Experimental results

## B5H11
Measured results
melting point: -123.2 °C

## Ag0.943Au0.057 (melting point or solidus)
Measured results
melting point: 965 °C

## (XeF2)2(SbF5)3
Measured results
melting point: 86.5 °C

## KBrF4 (approximate)
Measured results
melting point: 330 °C

## CaMgSiO4 (monticellite, incongruent)
Measured results
melting point: 1503 °C

## Mo
Measured results
melting point: 2650 °C

## Pb4ThCl12
Measured results
melting point: 422 °C

## S (rhombic, metastable melting on rapid heating)
Measured results
melting point: 114 °C